According to lab measurements, ZnTe (F-43m, zincblende (B3)) has a unit cell of a = 6.08 Å. In the laboratory, PrBrH0.70 (R-3m, ZrCl type) shows a unit cell of a = 4.025 Å, c = 29.386 Å. According to lab measurements, Pb(VO3)2 has a unit cell of a = 9.771 Å, b = 3.684 Å, c = 12.713 Å. According to lab measurements, ThGeO4 (I41/a, scheelite) has a unit cell of a = 5.14 Å, c = 11.54 Å. In the laboratory, Bi2Se3 (R-3m, paraguanajuatite, synthetic) shows a unit cell of a = 4.133 Å, c = 28.62 Å. In the laboratory, HoMn2 (Fd-3m, C15 Cu2Mg type) shows a unit cell of a = 7.507 Å. In the laboratory, Tl (hcp, 291 K) shows a unit cell of a = 3.457 Å, c = 5.525 Å. According to lab measurements, Ca11InSb9 (orthorhombic) has a unit cell of b = 12.594 Å. According to lab measurements, Ag2Yb (I4/mmm, CaC2 type) has a unit cell of a = 3.624 Å, c = 8.88 Å. According to lab measurements, HgGa2Se4 (I-4, defect chalcopyrite, 298 K) has a unit cell of a = 5.715 Å, c = 10.78 Å. In the laboratory, Ba8Cu4.5Si41.5 (Pm-3n, type-I clathrate, 298 K) shows a unit cell of a = 10.325 Å. In the laboratory, ZrC0.97 (Fm-3m, NaCl type, 83 K) shows a unit cell of a = 4.695 Å. In the laboratory, FeTi (ordered bcc) shows a unit cell of a = 2.97 Å. According to lab measurements, Ca2Al(OH)6Al(OH)4(H2O)3 (C2AH8 AFm) has a unit cell of a = 5.791 Å, c = 64.696 Å. In the laboratory, V3As (Pm-3n, A15) shows a unit cell of a = 4.743 Å. According to lab measurements, Ni2MgSn (Fm-3m, L2_1) has a unit cell of a = 6.1 Å. According to lab measurements, AlP (F-43m, zincblende, 298 K) has a unit cell of a = 5.45 Å. In the laboratory, NdGaO3 (GdFeO3-type orthorhombic perovskite, 298 K) shows a unit cell of a = 5.428 Å, b = 5.498 Å, c = 7.708 Å. In the laboratory, Bi4Ti3O12 (Aurivillius, B1a1) shows a unit cell of a = 5.445 Å. According to lab measurements, SmCo3.9B (P6/mmm, CeCo4B type, 298 K) has a unit cell of a = 5.077 Å, c = 6.885 Å. In the laboratory, KTeF5 shows a unit cell of a = 4.72 Å, b = 9.18 Å, c = 11.24 Å. According to lab measurements, Sr10(PO4)6Br2 (P63/m, apatite) has a unit cell of a = 9.964 Å, c = 7.207 Å. In the laboratory, Fe2Al4Si2O10(OH)4 (chloritoid) shows a unit cell of a = 9.52 Å, b = 5.47 Å, c = 18.19 Å. According to lab measurements, Li5AlO4 (β) has a unit cell of c = 4.63 Å.